- Al2SiO5 (P-1, at 589 nm, kyanite, mineral): refractive index (measured) 1.72
- Si (at 590 nm, 300 K): refractive index (measured) 3.958
- (NH4)2(UO2)(NO3)4(H2O)2 (at 589 nm, monoclinic, middle principal value): refractive index (measured) 1.619
- Ca2SiO4 (at 589 nm, larnite, greatest principal value): refractive index (measured) 1.73
- PbMoO4 (in the basal plane): refractive index (measured) 2.39
- Nb0.67Ti0.33 (at 2000 nm, not annealed): refractive index (measured) 4.2
- ZnS (film, visible): refractive index (measured) 2.32
- La2O3 (amorphous, film, at 550 nm): refractive index (measured) 1.88
- NH4Fe(SO4)2(H2O)12 (at 589 nm, cubic phase I): refractive index (measured) 1.4848
- Ca2Cu(B(OH)4)2(OH)4 (P-1, at 589 nm, henmilite, middle principal value): refractive index (measured) 1.608
- SiO2 (at 3500 nm, quartz, in the basal plane): refractive index (measured) 1.48
- CaV2O2(PO4)2(H2O)5 (at 589 nm, sincosite, approximate, relatively unaltered material, along c): refractive index (measured) 1.655